Reported measurements

[measured] Si (diamond, acceptor, substitutional, for B): defect level above the valence band = 0.045 eV
[measured] GaAs (acceptor, Ga on As site, neutron-irradiated, for Ga antisite, 77 K): defect level above the valence band = 0.077 eV
[measured] Ge (acceptor, singly charged A-, for Ni): defect level above the valence band = 0.23 eV
[measured] Si (donor, pair axis <111>, for Fe-In pair): defect level above the valence band = 0.27 eV
[measured] Ge (acceptor, first ionization level (E1), for Cd): defect level above the valence band = 0.06 eV
[measured] Si (for Cr): defect level above the valence band = 0.13 eV
[measured] GaN (acceptor, for Si): defect level above the valence band = 0.19 eV
[measured] ZnGeP2 (acceptor, heavy doping, for Ga): defect level above the valence band = 0.06 eV